Experimental results

When Na0.784Ca0.216Al1.216Si2.784O8 (at 589 nm, plagioclase (oligoclase), high-temperature, greatest principal value) is measured, the refractive index is 1.5459.
When Pd2Si (at 167.5 nm, in the basal plane) is measured, the refractive index is 1.1.
When Mn2SiO4 (at 589 nm, olivine, least principal value) is measured, the refractive index is 1.759.
When LaF3 (film, near-infrared) is measured, the refractive index is 1.53.
When LiTaO3 (typical value, along c) is measured, the refractive index is 2.188.
When Al2O3 (R-3c, at 4000 nm, sapphire) is measured, the refractive index is 1.6752.
When LiNbO3 (at THz frequencies, near-stoichiometric) is measured, the refractive index is 4.96.
When Ge (average index) is measured, the refractive index is 4.
Researchers measured CaAl2Si6O16(H2O)4 (at 589 nm, yugawaralite, type material, optically positive, greatest principal value) and found that its refractive index is 1.504.
When ZnS (P63mc, at 1400 nm, wurtzite, along c) is measured, the refractive index is 2.288.
When KH2AsO4 (at 546 nm, in the basal plane) is measured, the refractive index is 1.5707.
When SrCr2O7(H2O)3 (at 589 nm, least principal value, 298 K) is measured, the refractive index is 1.7146.
Researchers measured SiO2 (amorphous, at 404.7 nm, vitreous silica, type III silica, 299 K) and found that its refractive index is 1.47.
Researchers measured Pb3(CO3)2(OH)2 (P31m, at 589 nm, hydrocerussite, along c) and found that its refractive index is 1.94.
Researchers measured Nb2O5 (film, at 430 nm) and found that its refractive index is 2.47.
Researchers measured Y2SiO5 (monoclinic, least principal value) and found that its refractive index is 1.772.